Reported measurements

CaF2 (fluorite, 298.15 K) by measurement -> formation enthalpy -1230 kJ/mol
Al2S3 (298 K) by measurement -> formation enthalpy -651 kJ/mol
NH4Br (solid) by measurement -> formation enthalpy -272 kJ/mol
AlOCl (orthorhombic, 298 K) by measurement -> formation enthalpy -793 kJ/mol
S (monoclinic, relative to orthorhombic sulfur, 298 K) by measurement -> formation enthalpy 0.3 kJ/mol
UO2SO4(H2O)2.5 (298.15 K) by measurement -> formation enthalpy -2610 kJ/mol
SrSeO4 (P21/c, 298 K) by measurement -> formation enthalpy -1140 kJ/mol
HgS (cinnabar, 298 K) by measurement -> formation enthalpy -59 kJ/mol
CsBrO3 (hexagonal) by measurement -> formation enthalpy -376 kJ/mol
Ag2Se (orthorhombic, 298 K) by measurement -> formation enthalpy -44 kJ/mol
Tl2Se (recommended average of electrochemical and calorimetric values, 298.15 K) by measurement -> formation enthalpy -87 kJ/mol
Nd(OH)3 (hexagonal, 298 K) by measurement -> formation enthalpy -1410 kJ/mol